Reported measurements

According to lab measurements, Ag2NiInF7 (orthorhombic weberite type, 298 K) has a unit cell of a = 7.499 Å, b = 10.622 Å, c = 7.822 Å.
According to lab measurements, CeO (Fm-3m, rock salt, phase prepared at high pressure) has a unit cell of a = 5.089 Å.
According to lab measurements, Sb2Se3 has a unit cell of a = 11.687 Å.
According to lab measurements, CuEr5Pb3Se11 (orthorhombic) has a unit cell of a = 4.069 Å.
In the laboratory, CaFe0.5Mo0.5O3 (orthorhombic perovskite) shows a unit cell of a = 5.53 Å, b = 7.73 Å, c = 5.42 Å.
In the laboratory, ErNi0.25Ga1.75 (P63/mmc, CaIn2 type) shows a unit cell of a = 4.321 Å, c = 7.231 Å.
In the laboratory, AgZn (β, bcc) shows a unit cell of a = 3.16 Å.
According to lab measurements, KNbO3 (orthorhombic perovskite) has a unit cell of a = 5.698 Å, c = 3.971 Å.